- Fe78Pd2B20 (amorphous, spontaneous polarisation, metallic glass, 298 K): saturation magnetisation (experimental) 1.5 T
- Mn2Sb (tetragonal Fe2As type, 298 K): saturation magnetisation (experimental) 0.29 T